{"formula": "Ca4(Si2B4O10(OH)6)(B3O4(OH)2)2 (howlite)", "source": "experimental", "unit cell": "a = 12.82 Å, b = 9.351 Å, c = 8.608 Å"}
{"formula": "Nd6Co5Ge2.2 (Nd6Co5Ge2.2 type)", "source": "experimental", "unit cell": "a = 9.272 Å, c = 4.188 Å"}
{"formula": "Ni3Se2 (R32, α, heazlewoodite type)", "source": "experimental", "unit cell": "a = 6.03 Å"}
{"formula": "Ni(NH3)6(BF4)2 (K2PtCl6 type)", "source": "experimental", "unit cell": "a = 11.27 Å"}